Q: What resistivity has been measured for Nb4AlC3 (ceramic, spark plasma sintered, under 6 wt% Nb2AlC and Al3Nb impurities, 1100 K)?
A: 132 μΩ cm.

Q: What resistivity has been measured for As (α, rhombohedral, 273 K)?
A: 26 μΩ cm.

Q: What resistivity has been measured for Fe0.0105Ni0.9895 (273 K)?
A: 7.17 μΩ cm.

Q: What resistivity has been measured for Au (film, lowest reported thin-film value, 295 K)?
A: 2.2 μΩ cm.

Q: What resistivity has been measured for Mo (1800 K)?
A: 49 μΩ cm.

Q: What resistivity has been measured for V (273.2 K)?
A: 18.1 μΩ cm.

Q: What resistivity has been measured for Ag (commercially pure metal, 293 K)?
A: 1.63 μΩ cm.

Q: What resistivity has been measured for CoSi2 (Fm-3m, fluorite, approximate, 298 K)?
A: 15 μΩ cm.

Task: give the experimental result for Sn0.99943Bi0.00057 (polycrystal, 290 K).
Answer: resistivity 11.44 μΩ cm

Q: What resistivity has been measured for Pt0.798Ir0.202 (alloy wire, composition converted from percent taken as weight, 293 K)?
A: 32 μΩ cm.

Q: What resistivity has been measured for Pt (773 K)?
A: 28 μΩ cm.

Q: What resistivity has been measured for Au0.85Ni0.15 (95 wt% Au, 5 wt% Ni contact alloy, average value, 293 K)?
A: 14 μΩ cm.

Task: give the experimental result for Be (electrical conductivity, 293 K).
Answer: resistivity 3.21 μΩ cm

Task: give the experimental result for Al68.5Pd22.9Re8.6 (icosahedral quasicrystal, 298 K).
Answer: resistivity 9090 μΩ cm

Task: give the experimental result for Co2Si.
Answer: resistivity 66.2 μΩ cm

Q: What resistivity has been measured for Ru (electrical conductivity)?
A: 7.69 μΩ cm.